According to lab measurements, Ga2O3 (298.15 K) has a heat capacity of 92.15 J/(mol K). According to lab measurements, NaF (291 K) has a heat capacity of 45.6 J/(mol K). In the laboratory, UO3 (α, 298.15 K) shows a heat capacity of 81.84 J/(mol K). According to lab measurements, La2(MoO4)3 (288 K) has a heat capacity of 364 J/(mol K). In the laboratory, Y shows a heat capacity of 25.8 J/(mol K). In the laboratory, Pb (298 K) shows a heat capacity of 27 J/(mol K). In the laboratory, ZrSiO4 (zircon) shows a heat capacity of 101 J/(mol K). In the laboratory, UO2SO4(H2O)3 (298 K) shows a heat capacity of 283 J/(mol K). According to lab measurements, Os has a heat capacity of 24.56 J/(mol K). According to lab measurements, Sn (white, 293 K) has a heat capacity of 26.9 J/(mol K). According to lab measurements, Mo3Si (295.99 K) has a heat capacity of 93.12 J/(mol K). According to lab measurements, Sn (β (white tin), 293 K) has a heat capacity of 26.4 J/(mol K). In the laboratory, PbSiO3 (298 K) shows a heat capacity of 90.04 J/(mol K). In the laboratory, CuCl (F-43m, zincblende, 298 K) shows a heat capacity of 52.5 J/(mol K). In the laboratory, Sn (I41/amd, white tin, 291 K) shows a heat capacity of 26.9 J/(mol K). According to lab measurements, Yb (293 K) has a heat capacity of 25.35 J/(mol K).